Values from experiment

NaV3O8 | measured | melting point 621 °C
LiH3(SeO3)2 (Pc) | measured | melting point 110 °C
COS | measured | melting point -139 °C
Sb | measured | melting point 630.6 °C
MnAu2 (incongruent, peritectic) | measured | melting point 730 °C
TlTiOPO4 | measured | melting point 1035 °C
Nd2Te3 | measured | melting point 1620 °C
RbGa(PO3)4 (incongruent, approximate) | measured | melting point 700 °C
TaN (P6/mmm, B35 type) | measured | melting point 3090 °C
Ag7SnS5Br (cubic) | measured | melting point 825 °C
K4MnCl6 (incongruent) | measured | melting point 445 °C
Tl2GeTe3 (incongruent) | measured | melting point 378 °C
ZrO2 (cubic fluorite) | measured | melting point 2680 °C
Na2CO3 | measured | melting point 857 °C
Mg2Hg (congruent, approximate) | measured | melting point 573 °C
Cs2WO4 | measured | melting point 962 °C
Nb3Ge (incongruent, peritectic decomposition) | measured | melting point 1970 °C
Li2GeO3 | measured | melting point 1238 °C
CuCd2GaSe4 (incongruent) | measured | melting point 1047 °C
SrSO4 (celestine, approximate) | measured | melting point 1600 °C
GaSb | measured | melting point 702 °C
Li4K10Si7O21 (isometric) | measured | melting point 900 °C
Ca10(SiO4)3(SO4)3(OH)2 (hydroxylellestadite, incongruent) | measured | melting point 1260 °C
YLiF4 (I41/a, tetragonal) | measured | melting point 825 °C
Ge4As2Te7 (incongruent) | measured | melting point 493 °C
VC | measured | melting point 2780 °C
B6Si | measured | melting point 1946 °C
NiBa2F6 (incongruent) | measured | melting point 890 °C
ZrN (Fm-3m, B1) | measured | melting point 3000 °C
La2S3 | measured | melting point 2090 °C
TiO2 (P42/mnm, rutile, in air, slightly reduced to TiO1.996) | measured | melting point 1830 °C
S (monoclinic) | measured | melting point 119.2 °C